Laboratory data

composition & method & isomer shift [mm/s] \\
\hline
Fe3C (film, relative to α-Fe, for Fe, 298 K) & experiment & 0.16 \\
Fe2(SO4)3(H2O)6 (against 310 stainless steel, for Fe, 298 K) & experiment & 0.52 \\
ICl (relative to I in ZnTe, 127I, for I, 4.2 K) & experiment & -0.6 \\
Mg0.676Fe0.521Al1.773Ti0.018O4 (Fd-3m, spinel, vs room-temperature alpha-iron; Fe3+, smaller-area doublet, for Fe, 80 K) & experiment & 0.37 \\